| compound | elastic constant C33 [GPa], measured |
|---|---|
| Na2Al2Si3O10(H2O)2 (natrolite) | 137.8 |